Take the forbidden gap of CsYSiS₄ to be 3.8 eV. Ru₂Y has no forbidden gap: it is a metal.